Measured properties

[lab-measured] RhSbAs (CoSb2 type): monoclinic angle β = 115.4 °
[lab-measured] BiVO4 (powder, monoclinic scheelite): monoclinic angle β = 90.287 °
[lab-measured] CsInHP3O10 (monoclinic): monoclinic angle β = 111.77 °
[lab-measured] (UO2)(SO4) (β): monoclinic angle β = 102.9 °
[lab-measured] NaAl3(PO4)2(OH)4 (brazilianite): monoclinic angle β = 97.37 °
[lab-measured] S6N4(S2O2F)2: monoclinic angle β = 104.82 °
[lab-measured] Pb3As4S9 (baumhauerite, monoclinic, cell with doubled a): monoclinic angle β = 97.5 °
[lab-measured] MgSeO4(H2O)6: monoclinic angle β = 98.43 °
[lab-measured] Ca2Al(OH)7(H2O)3 (hydrocalumite): monoclinic angle β = 111 °
[lab-measured] MgSO4(H2O)4 (starkeyite): monoclinic angle β = 90.8 °
[lab-measured] Er2Si2O7 (powder, type D (monoclinic)): monoclinic angle β = 95.82 °
[lab-measured] Eu3Al2P4 (200 K): monoclinic angle β = 90.607 °